## CsCr(SO4)2(H2O)12 (Pa-3, alum)
Experimental results
density: 2.08 g/cm³

## Dy (hexagonal, 298 K)
Experimental results
density: 8.55 g/cm³

## CuCr2O4 (tetragonal)
Experimental results
density: 5.4 g/cm³

## AlN (P63mc, wurtzite, theoretical (fully dense))
Experimental results
density: 3.26 g/cm³

## Pd (initial density of shock-test sample)
Experimental results
density: 11.991 g/cm³

## BaSO4 (barite, specific gravity of mineral)
Experimental results
density: 4.5 g/cm³

## NaAlSi2O6 (jadeite, monoclinic)
Experimental results
density: 3.3 g/cm³

## CaCO3 (Pnma, aragonite, from specific gravity)
Experimental results
density: 2.94 g/cm³